Values from experiment

## Si (film, LPCVD polycrystalline film, in situ phosphorus-doped, annealed at 1050 C)
Experimental results
Young's modulus: 130 GPa

## TiO2 (film, ion-beam sputtered, 150 nm on fused silica, nanoindentation)
Experimental results
Young's modulus: 116 GPa

## Cu (hard-drawn wire)
Experimental results
Young's modulus: 117.21 GPa

## (ZrO2)0.92(Y2O3)0.08 (cubic, fully dense, 298 K)
Experimental results
Young's modulus: 220 GPa

## Pb (Fm-3m, A1 (fcc))
Experimental results
Young's modulus: 15.89 GPa

## TiO2
Experimental results
Young's modulus: 289.4 GPa

## SiC0.026N1.30 (amorphous, 293 K)
Experimental results
Young's modulus: 250 GPa

## Cd
Experimental results
Young's modulus: 53.94 GPa

## Si3N4 (ceramic, β, isotropic polycrystal)
Experimental results
Young's modulus: 317 GPa

## SiC (ceramic, hot-pressed, average of commercial grades)
Experimental results
Young's modulus: 449 GPa

## Mg (close-packed hexagonal)
Experimental results
Young's modulus: 44.8 GPa

## Al2O3 (R-3c, ceramic, corundum, >99.8% pure, 1.7 um grains)
Experimental results
Young's modulus: 410 GPa

## Mg (polycrystal, as-extruded, basal fibre texture, 298 K)
Experimental results
Young's modulus: 43 GPa

## C (Fd-3m, diamond)
Experimental results
Young's modulus: 1000 GPa

## Mo (recrystallised)
Experimental results
Young's modulus: 323.62 GPa

## Al2O3 (ceramic, sintered, 99.9% pure)
Experimental results
Young's modulus: 400 GPa

## Hg0.7Cd0.3Te (film, LPE-grown)
Experimental results
Young's modulus: 50 GPa

## Fe (listed jointly for iron and steel, 298 K)
Experimental results
Young's modulus: 210 GPa

## Pu
Experimental results
Young's modulus: 93.16 GPa

## Th (fcc)
Experimental results
Young's modulus: 79 GPa

## BeO (ceramic, ceramic of 2.80 g/cm3)
Experimental results
Young's modulus: 350 GPa

## Al (film, 150 nm thick, DC sputtered)
Experimental results
Young's modulus: 70 GPa

## Cu3Al (polycrystal, bcc, 873 K)
Experimental results
Young's modulus: 81.4 GPa

## W (873 K)
Experimental results
Young's modulus: 379 GPa